| formula | microindentation hardness [kgf/mm²], experimental |
|---|---|
| Zr3Al | 445 |
| VN0.87 (load 100 g) | 1060 |
| Nb (film, deposited at 745 °C, grain size 10 um) | 112 |
| Al2O3 (corundum) | 2150 |
| NbC0.92 (load 50 g) | 2410 |
| InSb0.85Te0.15 (F-43m, polycrystal, zincblende) | 230 |
| ZnO (P63mc, (0001) face, wurtzite, Zn-terminated face) | 274 |
| AsSe0.8 (amorphous) | 66 |
| TiC (film, 5 um thick deposit, 298 K) | 2400 |
| TiB2 (load 30 g) | 3370 |
| Mo2C | 1499 |
| TiN0.97 (load 100 g) | 2050 |
| VC (cubic) | 2600 |
| VC | 2500 |
| TaSi2 (film, diffusion layer on Ta, siliconized 1000-1200 C, 20 um below surface) | 1220 |
| SiC (4H) | 3000 |
| ZrN (face-centred cubic) | 1990 |
| CuAl (intermetallic layer in Al-Cu diffusion couple) | 648 |
| CrSi2 (annealed, load 50 g) | 798 |
| ZrN (Fm-3m, NaCl type) | 1520 |
| SiC | 2900 |
| ZrGe | 910 |
| V3B2 (P4/mbm, D5a, U3Si2 type, approximate, 50 g load) | 2200 |
| MoB | 1570 |